Experimental results

## LiAlSiO4 (beta eucryptite, along c)
Measured results
linear thermal expansion coefficient: -17.6 10⁻⁶/K

## As2Se3 (amorphous)
Measured results
linear thermal expansion coefficient: 20.8 10⁻⁶/K

## Li0.4Cs1.4Al1.8Si4.2O12 (pollucite, 473 to 973 K)
Measured results
linear thermal expansion coefficient: 0.55 10⁻⁶/K

## ZrScMo2VO12 (orthorhombic, along b, 298 to 773 K)
Measured results
linear thermal expansion coefficient: -5.43 10⁻⁶/K

## Re (298 K)
Measured results
linear thermal expansion coefficient: 6 10⁻⁶/K

## HfMo2O8 (powder, monoclinic (β), along c)
Measured results
linear thermal expansion coefficient: 10.7 10⁻⁶/K

## Ba
Measured results
linear thermal expansion coefficient: 18.5 10⁻⁶/K

## C (Fd-3m, diamond, 298 K)
Measured results
linear thermal expansion coefficient: 1 10⁻⁶/K

## NiO (675 K)
Measured results
linear thermal expansion coefficient: 13.5 10⁻⁶/K

## Mn (I-43m, α, 373 K)
Measured results
linear thermal expansion coefficient: 25.2 10⁻⁶/K

## Al2TiO5 (crystallographic average over axes, not macroscopic, 293 to 1273 K)
Measured results
linear thermal expansion coefficient: 10.2 10⁻⁶/K

## Ca3Al2Si3O12 (grossular, 298 K)
Measured results
linear thermal expansion coefficient: 6.9 10⁻⁶/K